Si (for Se, 1429 K) was studied experimentally, and its diffusion coefficient equals 3e-10 cm²/s.